| compound | density [g/cm³], measured |
|---|---|
| CdSe (300 K) | 5.74 |
| ZrN (Fm-3m, rock-salt (B1), theoretical density from lattice constant) | 7.34 |
| SiO2 (Fd-3m, β-cristobalite) | 2.19 |
| HfMo0.5NbTiV0.5 (bcc) | 9 |
| InP (F-43m, zincblende) | 4.8 |
| Gd2O2S (ceramic, hexagonal, Pr, Ce-doped, transparent ceramic) | 7.34 |
| NpF6 (orthorhombic) | 5 |
| Cs2ZnSi3S8 (triclinic, calculated from X-ray cell) | 3.006 |
| In4(P2S6)3 (low-temperature monoclinic) | 3.24 |
| AuSb2 (Pa-3, aurostibite, pyrite type, calculated from the cell) | 9.91 |
| Cu2SiTe3 (cubic, calculated from X-ray cell) | 5.69 |
| Rb1.57Mn0.95Sn2.05S6 (trigonal, calculated from X-ray cell) | 3.391 |